Task: give the experimental result for Ge (for Fe, 1100 K).
Answer: diffusion coefficient 2e-06 cm²/s

Task: give the experimental result for Si (n-type, 8.6e19 cm-3 phosphorus, for Si, 1451 K).
Answer: diffusion coefficient 7.3e-14 cm²/s

Q: What diffusion coefficient has been measured for Co1.16Fe1.84O4 (spinel, self-diffusion, for Fe, 1453 K)?
A: 2.7e-11 cm²/s.

Task: give the experimental result for Si (edge-defined film-fed-growth silicon, p-type B-doped, for Cr, 298 K).
Answer: diffusion coefficient 5.3e-17 cm²/s

Task: give the experimental result for Co0.85Ga0.1O (polycrystal, tracer diffusion, 90-95% dense, for Co, 1783 K).
Answer: diffusion coefficient 2.98e-07 cm²/s

Q: What diffusion coefficient has been measured for Fe (for C, 1667 K)?
A: 6e-06 cm²/s.

Q: What diffusion coefficient has been measured for Al0.042Cr0.109Co0.849 (austenitic (fcc), ternary interdiffusion, diagonal coefficient, solvent as dependent component, for Al, 1373 K)?
A: 5e-11 cm²/s.

Task: give the experimental result for Ag (for Ag, 939 K).
Answer: diffusion coefficient 2.45e-11 cm²/s

Task: give the experimental result for Fe (from pure Al, for Al, 1323 K).
Answer: diffusion coefficient 2e-08 cm²/s

Task: give the experimental result for La0.8Sr0.2CoO3 (tracer, oxygen-deficient (3-delta), pO2 70 kPa, for O, 1173 K).
Answer: diffusion coefficient 4e-08 cm²/s

Task: give the experimental result for Fe (fcc, for Ni, 1273 K).
Answer: diffusion coefficient 2e-12 cm²/s

Task: give the experimental result for Si (outdiffusion, for Fe, 1473 K).
Answer: diffusion coefficient 4e-06 cm²/s

Q: What diffusion coefficient has been measured for V17.5Zr19.5Ti63 (ternary interdiffusion, main coefficient, Ti as solvent, solvent-fixed frame, for V, 1073 K)?
A: 2.9e-10 cm²/s.

Q: What diffusion coefficient has been measured for GaAs (during epitaxial growth, for Zn, 898 K)?
A: 7e-17 cm²/s.

Task: give the experimental result for TiO2 (dense material, for O, 1673 K).
Answer: diffusion coefficient 2.5e-11 cm²/s

Task: give the experimental result for Si (for Si, 1667 K).
Answer: diffusion coefficient 3e-12 cm²/s

Q: What diffusion coefficient has been measured for CoO (at unit O2 pressure; varies as pO2^0.28, for Co, 1623 K)?
A: 5.1e-08 cm²/s.

Task: give the experimental result for Pu (0.56 at% Mg, for Mg, 693 K).
Answer: diffusion coefficient 3.5e-11 cm²/s

Task: give the experimental result for Si (for Si, 1429 K).
Answer: diffusion coefficient 1e-14 cm²/s

Task: give the experimental result for Co0.81Fe2.19O4 (self-diffusion, depends on oxygen pressure, for Fe, 1353 K).
Answer: diffusion coefficient 5.8e-10 cm²/s

Task: give the experimental result for InSb (intrinsic diffusion, close to melting point, for Sb).
Answer: diffusion coefficient 1.3e-14 cm²/s

Q: What diffusion coefficient has been measured for LaCoO3 (perovskite, oxygen vacancy diffusion coefficient, not tracer; undoped, for O, 1273 K)?
A: 3e-06 cm²/s.

Q: What diffusion coefficient has been measured for CoO (chemical diffusion coefficient, undoped, pO2 10^-2.5 atm, for Co, 1373 K)?
A: 1.43e-06 cm²/s.

Task: give the experimental result for Al (at 0.95 of melting temperature, for Al).
Answer: diffusion coefficient 6.8e-09 cm²/s

Q: What diffusion coefficient has been measured for FeS (for Fe, 1073 K)?
A: 8.6e-08 cm²/s.

Task: give the experimental result for Sn (β, for Cu, along c, 398 K).
Answer: diffusion coefficient 6.4e-06 cm²/s

Task: give the experimental result for Zr (P63/mmc, polycrystal, α, fast component, grains favourably oriented, for Co, 897.15 K).
Answer: diffusion coefficient 5.5e-09 cm²/s

Q: What diffusion coefficient has been measured for SiO2 (amorphous, film, for P, 1373 K)?
A: 1.7e-15 cm²/s.

Task: give the experimental result for La0.5Sr0.5MnO3 (oxygen tracer diffusion, for O, 973 K).
Answer: diffusion coefficient 2e-15 cm²/s

Task: give the experimental result for GaN (Mg+N implanted, 1000 C pre-anneal then gyrotron, 500 nm below Matano plane, for Mg, 1773 K).
Answer: diffusion coefficient 5.9e-14 cm²/s

Task: give the experimental result for Nb (for Cu, 1909 K).
Answer: diffusion coefficient 1.02e-09 cm²/s

Task: give the experimental result for Zr (α, for Fe, 1096 K).
Answer: diffusion coefficient 2.9e-07 cm²/s